Values from experiment

In the laboratory, Fe (Fm-3m, austenite (gamma, fcc), for Fe, 1183 to 1673 K) shows a diffusion prefactor D0 of 0.89 cm²/s.

According to lab measurements, Sn (self-diffusion, atmospheric pressure, for Sn, along a, 433.6 to 499 K) has a diffusion prefactor D0 of 9.1 cm²/s.